Laboratory data

[measured] KI (3p3/2, relative to conduction band bottom, for I): core-level binding energy = 877.8 eV
[measured] NiS (2p, for S): core-level binding energy = 162.8 eV
[measured] K2HAsO4 (powder, 2p3/2, relative to vacuum, charging-corrected with C 1s = 290.0 eV, for K): core-level binding energy = 297.8 eV
[measured] NdAsO4 (4f, ionization energy from vacuum level, main peak, for Nd): core-level binding energy = 13.5 eV
[measured] ZnSe (Se 3d5/2, for Se): core-level binding energy = 54.9 eV
[measured] In2O3 (film, In 3d5/2, Cr-doped film, for In): core-level binding energy = 444 eV
[measured] Cd (3d5/2, for Cd): core-level binding energy = 404 eV
[measured] KBr (3s, for K): core-level binding energy = 33 eV